Experimental results

Experiments find that Ru(NH3)4(SO2)Cl2 (for Ru-N) has a bond length of 2.127 Å.

Experiments find that Cs4Mg3F10 (mean, 11-coordinated Cs site I, for Cs-F) has a bond length of 3.22 Å.

Experiments find that Ca3Si2O10H6 (afwillite, Si(1)-O(4), for Si-O) has a bond length of 1.71 Å.

Experiment gives Ba2FeMoO6 (I4/mmm, tetragonal double perovskite, apical O1, x2, for Mo-O, 290 K) a bond length of 1.94 Å.

Experiment gives Ca2SiO4 (olivine, mean of four bonds, tetrahedral Si site, for Si-O) a bond length of 1.646 Å.

Experiment gives Nd (modified hcp, for Nd-Nd, 298 K) a bond length of 3.628 Å.

Experiments find that CrI2 (C2/m, CrI2(I), monoclinic, for Cr-I) has a bond length of 2.74 Å.

Experiment gives Ag (for Ag-Ag, 298 K) a bond length of 2.889 Å.

Experiment gives LiI (for Li-I, 298 K) a bond length of 3 Å.

Experiments find that Fe2SiO4 (Pnma, olivine, second Fe site, one of six bonds, for Fe-O) has a bond length of 2.236 Å.

Experiment gives LiFePO4 (Pnma, olivine, to O(3) site, shorter pair, for Fe-O) a bond length of 2.064 Å.

Experiments find that BAs (F-43m, sphalerite (B3), for B-As) has a bond length of 2.068 Å.

Experiments find that GeSe (Pnma, orthorhombic, for Ge-Se) has a bond length of 2.54 Å.

Experiments find that Rb (Im-3m, A2, for Rb-Rb, 293 K) has a bond length of 4.937 Å.

Experiments find that (NH4)4Mo2(NCS)8(H2O)6 (second of two independent dimers, for Mo-Mo) has a bond length of 2.177 Å.

Experiment gives BaO (Fm-3m, rock salt, for Ba-O, 298 K) a bond length of 2.765 Å.

Experiments find that NaH3(SeO3)2 (I (monoclinic), shortest of three Na-O distances, for Na-O, 298 K) has a bond length of 2.407 Å.

Experiments find that Bi3Mn4O12(NO3) (P3, powder, Mn(4)-O(4), for Mn-O) has a bond length of 1.89 Å.

Experiment gives Ba2Cu(OH)6 (distorted K2PtCl6 type, four short bonds of elongated octahedron, for Cu-O) a bond length of 1.97 Å.

Experiment gives Ga2Br3 (Pnma, within Ga2Br6 anion, for Ga-Br) a bond length of 2.41 Å.

Experiments find that Nd2Si2O7 (mean over SiO4 tetrahedra, for Si-O) has a bond length of 1.626 Å.

Experiments find that Rb (for Rb-Rb, 5 K) has a bond length of 4.837 Å.

Experiments find that ThCo (Cmcm, CrB type, for Th-Co) has a bond length of 2.86 Å.

Experiment gives AgNpO2(SeO3) (β, Np(1) neptunyl bond, for Np-O) a bond length of 1.881 Å.

Experiments find that V4O7 (mean metal-ligand distance, 6-coordinate, for V-O) has a bond length of 1.98 Å.

Experiment gives KMgF3 (mean M-X distance, for Mg-F) a bond length of 1.986 Å.

Experiments find that Tl2GeTe5 (P4/mbm, tetragonal, Tl(2) site, nearest 4 neighbours, for Tl-Te) has a bond length of 3.38 Å.

Experiments find that KBr (for K-Br) has a bond length of 3.26 Å.

Experiment gives SrSO4 (Pnma, celestite, mean of 4 distances, for S-O) a bond length of 1.474 Å.

Experiments find that SrTiO3 (Pm-3m, cubic perovskite, for Sr-O) has a bond length of 2.76 Å.

Experiments find that In2MgTe4 (I-42m, β-Cu2HgI4 type, mixed In/Mg 2(a) site, for In-Te) has a bond length of 2.77 Å.

Experiments find that Ag3AsS3 (R3c, for Ag-S) has a bond length of 2.4 Å.